composition & method & formation enthalpy [kJ/mol] \\
\hline
NH4VO3 (298 K) & experiment & -1050 \\
BaH2 (298 K) & experiment & -177 \\
Co3O4 (cubic, 298 K) & experiment & -919 \\
H3PO4 (relative to white phosphorus, 298 K) & experiment & -1280 \\
CdTe (F-43m, zincblende, 298.15 K) & experiment & -100 \\
ReO2 & experiment & -418 \\
Mg(ClO4)2(H2O)6 (Pmn21, 298 K) & experiment & -2440 \\
Ba(ClO4)2 (298 K) & experiment & -807 \\
Ca2SiO4 (298 K) & experiment & -2330 \\
TlNO3 (298.15 K) & experiment & -243 \\
WO2Cl2 (298 K) & experiment & -780 \\
MnHAsO4 (298.15 K) & experiment & -1100 \\